Reported measurements

SrRuO3 (perovskite, 423 to 1073 K) | experimental | linear thermal expansion coefficient 10.3 10⁻⁶/K
Al2O3 (ceramic) | experimental | linear thermal expansion coefficient 8.237 10⁻⁶/K